NaI (1s, for Na) | measured | core-level binding energy 1074.4 eV